Researchers measured DyCrO3 (Cr sublattice, weakly ferromagnetic canted state below) and found that its Néel temperature is 140 K. Researchers measured RbCoF3 (Pm-3m) and found that its Néel temperature is 98 K. Researchers measured Ho (helical below this temperature) and found that its Néel temperature is 133 K. Researchers measured FePS3 (approximate) and found that its Néel temperature is 120 K. When CoCO3 is measured, the Néel temperature is 18.1 K. When BiCr0.7Ga0.3O3 (perovskite) is measured, the Néel temperature is 63 K. When SrLaMnO4 (K2NiF4 type) is measured, the Néel temperature is 128 K. When CrTe0.5Sb0.5 (approximate) is measured, the Néel temperature is 260 K. When Dy3Al5O12 (garnet) is measured, the Néel temperature is 2.54 K. When SmBa2Cu3O7 (polycrystal, Sm sublattice) is measured, the Néel temperature is 0.61 K. Researchers measured NdBa2Cu3O6.3 (powder, Nd sublattice ordering, approximate) and found that its Néel temperature is 1.5 K. When Dy3Al5O12 (garnet) is measured, the Néel temperature is 2.53 K. When FeF2 is measured, the Néel temperature is 78.35 K. When CeAuIn is measured, the Néel temperature is 5.7 K. When Pb2CoTeO6 (hexagonal perovskite) is measured, the Néel temperature is 16 K. When Fe (fcc) is measured, the Néel temperature is 44 K. When EuTe is measured, the Néel temperature is 9 K. When ZnCr2Se4 (Fd-3m) is measured, the Néel temperature is 22 K. Researchers measured Pd2MnAl (disordered) and found that its Néel temperature is 240 K. Researchers measured Cr (bcc, incommensurate spin-density wave, weakly first-order transition) and found that its Néel temperature is 311 K. When EuCd2Sb2 (P-3m1, CaAl2Si2 type) is measured, the Néel temperature is 7.4 K. Researchers measured Li0.10Mn0.90Se (Fm-3m, NaCl type) and found that its Néel temperature is 71 K. Researchers measured YbFeO3 (orthorhombic, Fe sublattice ordering, hydrothermal sample) and found that its Néel temperature is 628 K. When Tm (P63/mmc, cph, incommensurate) is measured, the Néel temperature is 58 K. When Pt0.733Fe0.267 (approximate, (1/2 1/2 0) ordering) is measured, the Néel temperature is 165 K. When V5Se8 (powder) is measured, the Néel temperature is 25.5 K. Researchers measured Sr0.9Ce0.1MnO3 (I4/mcm, tetragonal perovskite, C-type order, approximate) and found that its Néel temperature is 290 K. When TbRu4P12 (Im-3, filled skutterudite) is measured, the Néel temperature is 20 K. Researchers measured CsNiF3 (hexagonal, three-dimensional long-range order of ferromagnetic chains) and found that its Néel temperature is 2.66 K. Researchers measured GdFe2Ge2 and found that its Néel temperature is 11 K. Researchers measured Bi0.9Y0.1CrO3 (Pnma, powder, orthorhombic perovskite, with weak ferromagnetism) and found that its Néel temperature is 154 K. Researchers measured CeMgZn2 (Fm-3m, polycrystal, Heusler-type cubic, upper transition TN1, at 0.1 T; second transition at lower temperature) and found that its Néel temperature is 5.4 K.